Measurements on GaPO4 (trigonal (quartz form), 464 K) yield a unit cell of a = 4.91 Å, c = 11.06 Å. Measurements on PaI3 (PuBr3 type) yield a unit cell of a = 4.33 Å, b = 14 Å, c = 10.02 Å.